In the laboratory, SiO2 (amorphous, film, B oxide vapour source in N2, B about 1e20 cm-3, for B) shows a diffusion prefactor D0 of 7.23e-06 cm²/s.
According to lab measurements, Fe (α, bcc, approximate value, for H) has a diffusion prefactor D0 of 0.00075 cm²/s.